Measured properties

By experiment, one obtains for NdNH4P4O12 (monoclinic, PrNH4P4O12 type) a unit cell of a = 7.881 Å, b = 12.55 Å, c = 10.65 Å. Measurements on Yb2S3 (Sb2S3 type) yield a unit cell of a = 10.435 Å, b = 3.786 Å, c = 10.33 Å. By experiment, one obtains for Cs0.4Zn0.4Fe1.6F6 (hexagonal tungsten bronze related, monoclinic P21, monoclinic angle gamma = 120.0 deg) a unit cell of a = 7.474 Å, b = 7.461 Å, c = 7.636 Å. By experiment, one obtains for NaCa16Si23AlO60(OH)8(H2O)14 (gyrolite, triclinic cell) a unit cell of a = 9.74 Å, b = 9.74 Å, c = 22.4 Å. By experiment, one obtains for MoC (η, hexagonal) a unit cell of a = 3.006 Å, c = 14.608 Å. By experiment, one obtains for Sm3Co11B4 (P6/mmm, Ce3Co11B4 type, 298 K) a unit cell of a = 5.092 Å. Measurements on S4N3NO3 yield a unit cell of a = 5.81 Å, b = 10.42 Å, c = 12.47 Å. Measurements on Ge5Bi2Te8 (trigonal) yield a unit cell of a = 4.238 Å, c = 27.89 Å. Measurements on Ca7.97Mg9.47Fe0.56P12O48 (powder, stanfieldite) yield a unit cell of a = 22.804 Å, b = 9.983 Å, c = 17.056 Å. By experiment, one obtains for FeCl3 (R-3, BiI3 type) a unit cell of a = 6.065 Å. Measurements on Mn3.84Cr0.16N0.96 (powder, perovskite type) yield a unit cell of a = 3.863 Å. By experiment, one obtains for Ca2Fe9O13 a unit cell of a = 10.022 Å, b = 3.047 Å, c = 16.877 Å. Measurements on Pb(UO2)(TeO3)2 (moctezumite) yield a unit cell of a = 7.813 Å, b = 7.061 Å, c = 13.775 Å. By experiment, one obtains for TiMn2O4 (Fd-3m, H1_1 (spinel type)) a unit cell of a = 8.69 Å. By experiment, one obtains for KAl3Si3O10(OH)2 (muscovite 2M1) a unit cell of a = 5.18 Å, b = 8.99 Å, c = 20.07 Å. By experiment, one obtains for BaYYbF8 a unit cell of a = 6.945 Å, b = 10.471 Å, c = 4.247 Å. By experiment, one obtains for Gd2O3 (rare earth C) a unit cell of a = 10.81 Å. Measurements on SiO2 (P63/mmc, tridymite, hexagonal HC, high-temperature form, exists above 465 C) yield a unit cell of a = 5.05 Å, c = 8.27 Å. Measurements on Fe (γ, fcc, high-temperature phase) yield a unit cell of a = 3.637 Å. By experiment, one obtains for Cs2KTiF6 (Fm-3m, cubic elpasolite) a unit cell of a = 9.12 Å. By experiment, one obtains for NaNiF3 (orthorhombic) a unit cell of a = 5.361 Å, b = 5.524 Å. By experiment, one obtains for DyCu4Ag (F-43m, powder, AuBe5 type) a unit cell of a = 7.112 Å. By experiment, one obtains for Lu2Ti2O7 (Fd-3m) a unit cell of a = 10.011 Å. Measurements on Mo5.25Nb0.75Te8 yield a unit cell of a = 10.21 Å, c = 11.7 Å. By experiment, one obtains for (CaO)4(Fe2O3)10 (R-3c, hexagonal R-3c) a unit cell of a = 6 Å, c = 62.3 Å. By experiment, one obtains for NiSb2O6 (trirutile) a unit cell of a = 4.63 Å, c = 9.18 Å. By experiment, one obtains for Gd2WO3.00N2.00 (Fm-3m, powder, defect fluorite) a unit cell of a = 5.289 Å. Measurements on Cs3Fe2Cl9 (α, hexagonal) yield a unit cell of a = 7.28 Å. Measurements on Ti2AlN (hexagonal H phase, 298 K) yield a unit cell of a = 2.989 Å, c = 13.614 Å. Measurements on LiMnTiO4 (Fd-3m, spinel) yield a unit cell of a = 8.3 Å. By experiment, one obtains for TiCl3 (R-3, DO5) a unit cell of a = 6.13 Å, c = 17.54 Å. By experiment, one obtains for NbS3 (distorted ZrSe3 type) a unit cell of a = 4.963 Å, b = 6.73 Å, c = 9.144 Å.